Experiments find that ZrC has a shear modulus of 164 GPa.